In the laboratory, Tm (P63/mmc, hcp, 298 K) shows a unit cell of a = 3.54 Å, c = 5.55 Å.
According to lab measurements, DyMn2O5 (298 K) has a unit cell of a = 7.29 Å.
According to lab measurements, KBa2SnS4Br (orthorhombic) has a unit cell of a = 12.51 Å, b = 9.83 Å, c = 8.81 Å.
In the laboratory, VCl3 (R-3, BiI3 type) shows a unit cell of a = 6.01 Å.
In the laboratory, Fe0.55Mn0.362Al0.075C0.01Cu0.003 (Fm-3m, polycrystal, fcc austenite, 298 K) shows a unit cell of a = 3.64 Å.
In the laboratory, PdS2 (orthorhombic) shows a unit cell of a = 5.46 Å, b = 5.54 Å, c = 7.53 Å.
According to lab measurements, Cd(MnO4)2(H2O)6 has a unit cell of a = 13.91 Å, b = 8.04 Å, c = 5.34 Å.
According to lab measurements, PSBr3 (Pa-3, D1_1 type) has a unit cell of a = 11.05 Å.